AlSb (p-type, Hall constant 7.0 cm3/C at 300 K, 250 K) by measurement -> thermal conductivity 69 W/(m K)
TlCl by measurement -> thermal conductivity 0.75 W/(m K)
Al2O3 (ceramic, sintered, 273 K) by measurement -> thermal conductivity 35 W/(m K)
Mn (under normal conditions) by measurement -> thermal conductivity 7.8 W/(m K)
Al (99.5% purity, 293 K) by measurement -> thermal conductivity 221 W/(m K)
NiO (978 K) by measurement -> thermal conductivity 5 W/(m K)
LiF (Fm-3m, 300 K) by measurement -> thermal conductivity 14 W/(m K)
C (graphite, pyrolytic graphite, in the basal plane, 303 K) by measurement -> thermal conductivity 1900 W/(m K)
Cr (873 K) by measurement -> thermal conductivity 69 W/(m K)
Al (electroplated, 298 K) by measurement -> thermal conductivity 218 W/(m K)
Fe (273 K) by measurement -> thermal conductivity 82 W/(m K)
SiO2 (low-quartz, average over crystal directions, 100 K) by measurement -> thermal conductivity 27 W/(m K)
ThO2 (cubic, 1273 K) by measurement -> thermal conductivity 3 W/(m K)
SiO2 (amorphous, 673 K) by measurement -> thermal conductivity 1.7 W/(m K)
Zn0.995Ga0.005O (high energy wet milled, 300 K) by measurement -> thermal conductivity 27 W/(m K)
Nb2N (zero porosity, 293 K) by measurement -> thermal conductivity 8.4 W/(m K)
Bi2Te3 (p-type, conductivity 400 S/cm, 298 K) by measurement -> thermal conductivity 2.1 W/(m K)
Ag (low temperature, purity dependent, 4.2 K) by measurement -> thermal conductivity 1150 W/(m K)
As (in the basal plane, 300 K) by measurement -> thermal conductivity 51 W/(m K)
PbSe (Fm-3m, rock salt, 298 K) by measurement -> thermal conductivity 1.8 W/(m K)
LiYF4 (along a, 298 K) by measurement -> thermal conductivity 5.3 W/(m K)
Al (solid at the melting point, 933 K) by measurement -> thermal conductivity 211 W/(m K)
Ba8Ga16.6Sn29.4 (I-43m, clathrate-VIII, p-type, 150 K) by measurement -> thermal conductivity 1 W/(m K)
SnSe (Pnma, total, along c, 300 K) by measurement -> thermal conductivity 1.9 W/(m K)